Measured properties

CsClO3 (R3m) | lab-measured | unit cell a = 6.424 Å, c = 8.254 Å
Cs8Sn10O4S20(H2O)13 (monoclinic) | lab-measured | unit cell a = 15.909 Å, b = 21.256 Å, c = 18.557 Å
GdRh3B2 (P6/mmm, CeCo3B2 type) | lab-measured | unit cell a = 5.404 Å, c = 3.115 Å
Al2O3 (R-3c, corundum (α)) | lab-measured | unit cell a = 4.78 Å, c = 12.99 Å
FeAs2 (loellingite, 298 K) | lab-measured | unit cell b = 5.986 Å
UO (Fm-3m, rock salt, sample also contained U) | lab-measured | unit cell a = 4.93 Å
Sn3P4 (P4Sn3 type) | lab-measured | unit cell a = 4.432 Å
YBa2Cu2.98Ni0.02O6.95 (ceramic, as-synthesized, slow cooled in O2) | lab-measured | unit cell a = 3.819 Å, b = 3.887 Å, c = 11.69 Å
PbSb2O6 (hexagonal) | lab-measured | unit cell a = 5.298 Å, c = 5.375 Å
AlPO4 (F-43m, powder, high-cristobalite, 573 K) | lab-measured | unit cell a = 7.197 Å
PbTe (Fm-3m, NaCl structure) | lab-measured | unit cell a = 6.461 Å
Pb(H2O)10Zn12(OH)20(H2O)(SO4)3 (haywoodite) | lab-measured | unit cell a = 8.353 Å, b = 13.277 Å, c = 18.274 Å